Laboratory data

Q: What Curie temperature has been measured for PdPtF6?
A: 25 K.

Task: give the experimental result for CuRhCrSe4.
Answer: Curie temperature 220 K

Q: What Curie temperature has been measured for FeCr2S4?
A: 170 K.

Q: What Curie temperature has been measured for Gd2Fe17 (R-3m, polycrystal, Th2Zn17 type)?
A: 475 K.